Table 5. Gap of some solids
Material	E_g (eV)
TlPbI3	2.3
AsI3	2.08
Tl4CdI6	2.8
AgIO3	3.4